- Na (298 K): thermal conductivity (measured) 134 W/(m K)
- SnSe (total, p-type, Na-doped, approximate, 300 K): thermal conductivity (measured) 2.4 W/(m K)
- ZnO (approximate value, 298 K): thermal conductivity (measured) 100 W/(m K)
- Sn (foil): thermal conductivity (measured) 60 W/(m K)